Reported measurements

Measurements on Fe (Im-3m, bcc, 300 K) yield a saturation magnetisation of 2.161 T.
Measurements on Co0.8Zr0.1Nb0.1 (amorphous, film, RF sputtered) yield a saturation magnetisation of 1.1 T.
By experiment, one obtains for SmFeO3 (orthoferrite (perovskite), weak net moment of canted antiferromagnet, 298 K) a saturation magnetisation of 0.00842 T.